In the laboratory, InN (P63mc, wurtzite) shows a temperature slope of the gap of -0.18 meV/K.